| formula | resistivity [μΩ cm], experimental |
|---|---|
| Rb (ideal, residual resistivity subtracted, 150 K) | 5.466 |
| Fe72Co8B15Si5 (amorphous) | 130 |
| Ta (Im-3m, bcc, 291 K) | 12.4 |
| Ni (Fm-3m, fcc, 295 K) | 6.99 |
| CrB (CrB type) | 64 |
| Fe0.984W0.016 (5 wt% W, approximate value) | 17 |
| Ni (electrical conductivity, 298 K) | 6.85 |
| Mg (573.2 K) | 9 |
| Cu0.508Au0.492 (alloy, composition converted from wt%, 300 K) | 14.14 |
| Ca (under normal conditions) | 3.42 |
| Pd (temperature-dependent part, residual resistivity subtracted, 80 K) | 1.72 |
| Mg (hcp) | 4.7 |
| Pu0.934Ga0.066 (δ, 573 K) | 110 |
| Pb (ideal resistivity, 250 K) | 17.43 |
| Mn (β, conductivity) | 90.9 |
| In (ideal resistivity, 150 K) | 3.8 |